Values from experiment

GaAs (film, hole trap, LPE-grown, for Fe-related defect complex) by measurement -> defect level above the valence band 0.72 eV
Si (donor, pair axis <111>, for Cr-Ga pair) by measurement -> defect level above the valence band 0.48 eV